Reported measurements

H6U(UO2SiO4)6(H2O)30 (P21/c, at 589 nm, swamboite, greatest principal value) by measurement -> refractive index 1.7
SiO2 (at 589 nm, low (α) quartz, mean refractive index) by measurement -> refractive index 1.6
NH4B5O8(H2O)4 (at 589 nm, orthorhombic, greatest principal value) by measurement -> refractive index 1.5
CdSe (at 2360 nm, in the basal plane, 293 K) by measurement -> refractive index 2.5
NH4H2PO4 (at 630 nm, along c) by measurement -> refractive index 1.5
CdS (at 589 nm, hexagonal 6mm, along c) by measurement -> refractive index 2.5
H2O (ice, visible spectrum, relative to air) by measurement -> refractive index 1.3
Al2O3 (R-3c, at 3800 nm, sapphire) by measurement -> refractive index 1.7
CdTe (at 5300 nm, cubic) by measurement -> refractive index 2.7
AlP (at 520 nm) by measurement -> refractive index 3
Sm2(SO4)3(H2O)8 (at 589 nm, single value) by measurement -> refractive index 1.6
K2S3O6 (at 589 nm, greatest principal value) by measurement -> refractive index 1.6